Experiment gives La2CaB10O19 a density of 3.665 g/cm³.

Experiment gives V3O5 a density of 4.73 g/cm³.

Experiments find that KF (295 K) has a density of 2.48 g/cm³.

Experiments find that Ce2O3 (293 K) has a density of 6.86 g/cm³.